Laboratory data

SiC (hexagonal, c = 1.5117 nm, 300 K) by measurement -> band gap 2.9 eV
Bi0.8In0.2TaO4 by measurement -> band gap 2.7 eV
KBa2SnS4Cl by measurement -> band gap 2.3 eV
Cu2ZnSn(S0.15Se0.85)4 (film, nominal composition, Cu-poor Zn-rich film) by measurement -> band gap 1.1 eV
GaAs (bulk, 300 K) by measurement -> band gap 1.4 eV
BaTiO3 (Faraday rotation, 403 K) by measurement -> band gap 3.2 eV
TlPbI3 by measurement -> band gap 2.3 eV
ZnO (wurtzite, direct, 300 K) by measurement -> band gap 3.4 eV
CdS (hexagonal, 298 K) by measurement -> band gap 2.5 eV
InAs (minimum gap, Varshni fit extrapolated to 0 K, 0 K) by measurement -> band gap 0.4 eV
SiC (P63mc, 6H, 298 K) by measurement -> band gap 3.1 eV
CdSnAs2 (chalcopyrite, direct, lowest interband transition A) by measurement -> band gap 0.3 eV
Cs2Hg6S7 (direct, undoped) by measurement -> band gap 1.6 eV
Ga0.5In0.5As (polycrystal, direct, n = 5e16 to 2.5e18 cm-3, photoconductivity, 100 K) by measurement -> band gap 0.8 eV
GaN (from Varshni fit, 300 K) by measurement -> band gap 3.4 eV
AlAs by measurement -> band gap 2.2 eV